Measured properties

- Pd (within grains, non-interacting H at low concentration, for H, 295 K): diffusion coefficient (experimental) 3e-07 cm²/s
- Ag (for Ag, 1153 K): diffusion coefficient (experimental) 1.72e-09 cm²/s
- Fe (γ, interstitial, for C, 1273 K): diffusion coefficient (experimental) 6.7e-07 cm²/s
- Co0.698Fe0.302 (polycrystal, for Ni, 1409 K): diffusion coefficient (experimental) 1.15e-11 cm²/s
- GeO2 (film, 1 atm N2, 10 s anneal, initial interface assumed abrupt, probably overestimated, for Ge, 873 K): diffusion coefficient (experimental) 1e-15 cm²/s
- Ba2Co9O14 (ceramic, tracer D*, tentative, fitted far from surface only, for O, 973 K): diffusion coefficient (experimental) 5e-12 cm²/s
- GaAs (approximate value, for C, 1173 K): diffusion coefficient (experimental) 6e-15 cm²/s
- PbSe (film, epitaxial film, atomic hydrogen, for H, 294 K): diffusion coefficient (experimental) 1e-14 cm²/s
- Fe (α, for N, 773 K): diffusion coefficient (experimental) 3.6e-08 cm²/s
- Cu2O (tracer self-diffusion, oxygen pressure 0.01 cm Hg, for Cu, 1273 K): diffusion coefficient (experimental) 3.2e-08 cm²/s
- UO2 (effective, from in-pile release analysis, for Br, 1724 K): diffusion coefficient (experimental) 1.35e-11 cm²/s
- Pd0.18Au0.22Ag0.6 (partial (direct) coefficient in ternary alloy, Au as dependent component, for Ag, 1313 K): diffusion coefficient (experimental) 1.33e-09 cm²/s
- Si (p-type doped, electron density 3.5e18 cm-3, for In, 1488 K): diffusion coefficient (experimental) 2.5e-11 cm²/s
- Ti (limiting interdiffusion coefficient at infinite dilution, for Nb, 1873 K): diffusion coefficient (experimental) 1.4e-07 cm²/s
- Fe (from pure Cr, for Cr, 1423 K): diffusion coefficient (experimental) 6.8e-10 cm²/s
- U (polycrystal, β, mean of two values, for Fe, 974 K): diffusion coefficient (experimental) 8.71e-09 cm²/s
- Ti0.69V0.31 (bcc, high purity alloy Ti-31V, about 1.9 at.% H, for H, 360 K): diffusion coefficient (experimental) 1e-06 cm²/s
- Fe (fcc, for C, 1183 K): diffusion coefficient (experimental) 1.1e-07 cm²/s
- Al (interdiffusion, 0.85 at.% Cu initially, for Cu, 730 K): diffusion coefficient (experimental) 8e-11 cm²/s
- Ag0.989Zn0.011 (for Ag, 1153 K): diffusion coefficient (experimental) 1.99e-09 cm²/s
- Zr(NaPO4)2(H2O)3 (self-diffusion in ion exchanger, for Na, 351.95 K): diffusion coefficient (experimental) 6.7e-13 cm²/s
- LiTaO3 (Li out-diffusion, for Li, in the basal plane, 1423 K): diffusion coefficient (experimental) 4e-09 cm²/s
- Fe (Fm-3m, γ, fully dense, for C, 1373 K): diffusion coefficient (experimental) 8.4e-07 cm²/s
- GaAs (approximate, at typical epitaxial growth temperatures, for Be, 773 to 873 K): diffusion coefficient (experimental) 3e-16 cm²/s